compound, source, transition pressure [kbar]
InP, lab-measured, 100
"CdS (P63mc, wurtzite, to NaCl type)", lab-measured, 17
"InSb (diamond-type (D), to white-tin type, 298 K)", lab-measured, 22
"Bi (second of two successive transitions, starting from the high-pressure phase, 298 K)", lab-measured, 27